Measured properties

composition & method & resistivity [μΩ cm] \\
\hline
TiO (cubic) & experiment & 400 \\
Pb (residual resistivity subtracted, 295 K) & experiment & 21 \\